[lab-measured] MnO (Fm-3m, rock salt, 298 K): heat capacity = 44.84 J/(mol K)
[lab-measured] Ni (99.8% pure, 300 K): heat capacity = 25.8 J/(mol K)
[lab-measured] MgO (microcrystal, 298 K): heat capacity = 37.11 J/(mol K)
[lab-measured] Fe3C (298 K): heat capacity = 111 J/(mol K)
[lab-measured] Ca2Nb2O7 (298.15 K): heat capacity = 218.1 J/(mol K)
[lab-measured] Sb4O6 (solid I, 298 K): heat capacity = 202.76 J/(mol K)
[lab-measured] CaSO4(H2O)2: heat capacity = 186.1 J/(mol K)
[lab-measured] Si (film, polycrystalline silicon): heat capacity = 19.9 J/(mol K)
[lab-measured] FeSO4(H2O)7 (283 K): heat capacity = 392 J/(mol K)
[lab-measured] Co (P63/mmc, hcp, 298 K): heat capacity = 24.4 J/(mol K)
[lab-measured] SiO2 (α-quartz, 298.15 K): heat capacity = 44.59 J/(mol K)
[lab-measured] Sc (hexagonal): heat capacity = 24.5 J/(mol K)
[lab-measured] HgO (yellow, 298 K): heat capacity = 44.06 J/(mol K)
[lab-measured] GeTe: heat capacity = 52 J/(mol K)
[lab-measured] Ni (fcc, 293 K): heat capacity = 25.9 J/(mol K)
[lab-measured] Co2SiO4 (Pnma, olivine, 298 K): heat capacity = 133.4 J/(mol K)
[lab-measured] CdTe (300 K): heat capacity = 49.2 J/(mol K)
[lab-measured] Rb (listed as c_v, 293 K): heat capacity = 29.7 J/(mol K)
[lab-measured] FeCO3 (siderite, 298 K): heat capacity = 82.3 J/(mol K)
[lab-measured] VI3 (298 K): heat capacity = 99.73 J/(mol K)
[lab-measured] SiC (6H, 300 K): heat capacity = 27 J/(mol K)
[lab-measured] Mg3Sb2 (mean over 17-100 C, 290 to 373 K): heat capacity = 120 J/(mol K)
[lab-measured] Sb (mean over the temperature range, 290 to 365 K): heat capacity = 25.9 J/(mol K)
[lab-measured] Cr (mean over 0 to 100 C, 273 to 373 K): heat capacity = 23.4 J/(mol K)